Laboratory data

Ba3La6(SiO4)6 (P63/m, apatite, Eu2+-doped phosphor host) | experimental | unit cell a = 9.77 Å, c = 7.31 Å
CoHO2 (R-3m, powder, NaHF2 type) | experimental | unit cell a = 2.855 Å, c = 13.158 Å
TbNi2B2C (I4/mmm, 300 K) | experimental | unit cell a = 3.553 Å, c = 10.449 Å
Cu3As (D0_21, synthetic) | experimental | unit cell a = 7.09 Å, c = 7.23 Å